According to lab measurements, Ba0.94Ca0.06Ti0.9Sn0.1O3 (ceramic, R-O-T phase boundary) has a ferroelectric Curie temperature of 50 °C. According to lab measurements, Ba0.85Ca0.15Ti0.9Zr0.1O3 (ceramic, [001]-textured ceramic, 70% texture) has a ferroelectric Curie temperature of 85 °C. According to lab measurements, Bi0.5Na0.415K0.085TiO3 (ceramic, 001-textured 79%, BaTiO3 template) has a ferroelectric Curie temperature of 300 °C. According to lab measurements, BaTiO3 (ceramic, oxalate powder, grain size 4.3 um) has a ferroelectric Curie temperature of 130 °C. In the laboratory, CaBi2Nb2O9 (Aurivillius bismuth-layered) shows a ferroelectric Curie temperature of 936 °C. According to lab measurements, Ba0.25Sr0.75Nb2O6 (tungsten bronze) has a ferroelectric Curie temperature of 50 °C. In the laboratory, Gd2(MoO4)3 shows a ferroelectric Curie temperature of 161 °C. In the laboratory, (BiFeO3)0.71(BaTiO3)0.29 (ceramic, with 1.0% MnO2 added) shows a ferroelectric Curie temperature of 512 °C. According to lab measurements, SrBi5Ti4FeO18 (approximate) has a ferroelectric Curie temperature of 580 °C. According to lab measurements, BaTiO3 (ceramic, perovskite, tetragonal to cubic) has a ferroelectric Curie temperature of 120 °C. According to lab measurements, KSr2Nb5O15 (ceramic, tungsten bronze, textured 91%, RTGG) has a ferroelectric Curie temperature of 170 °C. According to lab measurements, NaNO2 (to incommensurate phase above) has a ferroelectric Curie temperature of 163.9 °C. According to lab measurements, NaNO2 (approximate, on heating, first-order transition to sinusoidal antiferroelectric phase) has a ferroelectric Curie temperature of 163 °C. According to lab measurements, Pb3MnNb2O9 (perovskite, relaxor, permittivity maximum) has a ferroelectric Curie temperature of -120 °C. According to lab measurements, Ba0.85Ca0.15Ti0.9Hf0.1O3 (ceramic, rhombohedral-orthorhombic-tetragonal phase boundary) has a ferroelectric Curie temperature of 83 °C. According to lab measurements, BaTiO3 (perovskite, cubic to tetragonal transition on cooling) has a ferroelectric Curie temperature of 130 °C. According to lab measurements, Bi0.22Pb0.78Sc0.22Ti0.68Mn0.0333Nb0.0667O3 (ceramic) has a ferroelectric Curie temperature of 420 °C. According to lab measurements, LiNbO3 has a ferroelectric Curie temperature of 1150 °C. In the laboratory, (Bi0.5Na0.5TiO3)0.91(BaTi0.942Zr0.058O3)0.09 shows a ferroelectric Curie temperature of 244 °C. In the laboratory, Ba0.95Ca0.05Ti0.95Sn0.05O3 (ceramic, prepared by high energy ball milling) shows a ferroelectric Curie temperature of 55 °C. According to lab measurements, (Bi0.5Na0.5TiO3)0.77(Bi0.5K0.5TiO3)0.23 (1 mol% Bi2O3 added) has a ferroelectric Curie temperature of 330 °C. In the laboratory, Sr2Nb2O7 (perovskite slab structure) shows a ferroelectric Curie temperature of 1342 °C. According to lab measurements, Pb0.9544Ge0.0456Te has a ferroelectric Curie temperature of -143 °C. In the laboratory, Ba(Zr0.08Ti0.92)O3 shows a ferroelectric Curie temperature of 90 °C.